Laboratory data

| compound | hardness [GPa], experimental |
|---|---|
| TiN (film, magnetron sputtered single layer) | 15 |
| MnO (indentation) | 1.9 |
| AlCrTaTiZrC5 (film, nominal equimolar metals) | 40 |